Experimental results

Measurements on Sb2O3 yield a formation enthalpy of -167.4 kcal/mol.
Measurements on RbO2 (298 K) yield a formation enthalpy of -68 kcal/mol.
Measurements on CaB6 (298 K) yield a formation enthalpy of -28.6 kcal/mol.
By experiment, one obtains for Sb2O3 (orthorhombic) a formation enthalpy of -165.4 kcal/mol.
Measurements on XeF2 (solid, 298 K) yield a formation enthalpy of -39.2 kcal/mol.
Measurements on Pb2SiO4 (crystalline, 298 K) yield a formation enthalpy of -327.39 kcal/mol.
By experiment, one obtains for TlBrO3 (298 K) a formation enthalpy of -32.6 kcal/mol.
Measurements on NaO2 (298 K) yield a formation enthalpy of -62.1 kcal/mol.
Measurements on NiS (298 K) yield a formation enthalpy of -20.4 kcal/mol.
By experiment, one obtains for Cs2O4 a formation enthalpy of -141.46 kcal/mol.
By experiment, one obtains for NaNO3 (soda niter) a formation enthalpy of -111.8 kcal/mol.
Measurements on BaS (298 K) yield a formation enthalpy of -108.1 kcal/mol.
Measurements on NiMoO4 (298 K) yield a formation enthalpy of -251.3 kcal/mol.
By experiment, one obtains for PbO (red, 298 K) a formation enthalpy of -52.3 kcal/mol.
Measurements on ThN (derived using literature Th3N4 formation enthalpy and assumed heat capacity change, 298 K) yield a formation enthalpy of -90.6 kcal/mol.
Measurements on H2MoO4 (white, 298 K) yield a formation enthalpy of -250 kcal/mol.